Q: What elastic constant C44 has been measured for BaO (cubic, 298 K)?
A: 34.4 GPa.